compound	Curie temperature (experimental) [K]
SmCo3NiB	424
Er	19.5
CoRhFeO4	355
NdV2Al20	1.8